Measured properties

HgCr2S4 (Fd-3m, polycrystal, spinel, isotropic part, for Cr, 4.2 K) by measurement -> hyperfine field 190 kOe
Eu3Fe5O12 (Ia-3d, garnet, second of two magnetically inequivalent Eu sites, extrapolated to 0 K, for Eu) by measurement -> hyperfine field 570 kOe
Cu3(Fe(CN)6)2 (for Fe, 4.2 K) by measurement -> hyperfine field 266 kOe
MnAs (for As, 0 K) by measurement -> hyperfine field 286 kOe
Fe (at impurity nucleus in host metal, for Ni, 77 K) by measurement -> hyperfine field 235 kOe
Fe0.958C0.042 (bct martensite, Fe third and fourth neighbours to C; quenched, with retained austenite, for Fe, 298 K) by measurement -> hyperfine field 334 kOe
Fe0.99W0.01 (at dilute 178Hf nuclei from decay of 178W in iron, for Hf, 78 K) by measurement -> hyperfine field 547 kOe
CsFeF4 (for Fe, 4.2 K) by measurement -> hyperfine field 540 kOe
Na2MnFeF7 (Fe site 2, for Fe, 90 K) by measurement -> hyperfine field 245 kOe
NiFeF5(H2O)2 (Fe3+ site, for Fe, 4.2 K) by measurement -> hyperfine field 508 kOe
Rh2MnGe (Fm-3m, L2_1 Heusler, dilute Cd impurity, 2 at% Ge replaced by In, for Cd, 77 K) by measurement -> hyperfine field 188 kOe
Fe2O3 (powder, maghemite (gamma), maximum-probability field of distribution, A and B sites unresolved, Al-free sample, for Fe, 300 K) by measurement -> hyperfine field 500 kOe
Fe3C (Pnma, cementite (θ), synthesized; site with larger field, for Fe, 298 K) by measurement -> hyperfine field 208 kOe
Fe3B (I-4, body-centered tetragonal, Fe3P type, Fe II (8g) site, at 4.2 or 77 K, for Fe) by measurement -> hyperfine field 284 kOe
Fe2MnSi (A,C site, second of two resolved fields, for Fe, 77 K) by measurement -> hyperfine field 35 kOe
Fe (dilute implanted Ca impurity, 21% of atoms, field negative, for Ca) by measurement -> hyperfine field 100 kOe
SrFeO3 (perovskite, high-spin Fe4+, for Fe, 4.2 K) by measurement -> hyperfine field 331 kOe
Fe4N (corner A site, for Fe, 298 K) by measurement -> hyperfine field 345 kOe
Fe (dilute 133Cs impurity from implanted 133Xe, intermediate-field (vacancy-associated) site, for Cs, 4.2 K) by measurement -> hyperfine field 135 kOe
Ca0.1Y2.9Sn0.1Fe4.9O12 (garnet, octahedral a site, for Sn, 77 K) by measurement -> hyperfine field 210 kOe
Mn4N (ε, Mn_I site, antiparallel to magnetisation, for Mn, 70 K) by measurement -> hyperfine field 126 kOe
Fe2O3 (maghemite, component with isomer shift 0.25 mm/s, for Fe, 300 K) by measurement -> hyperfine field 502 kOe
LuFe4B (CeCo4B type, main subspectrum, 50% of intensity, attributed to 6i site, for Fe, 4 K) by measurement -> hyperfine field 196 kOe
CsFeF3 (site with larger quadrupole splitting, for Fe, 4.2 K) by measurement -> hyperfine field 318 kOe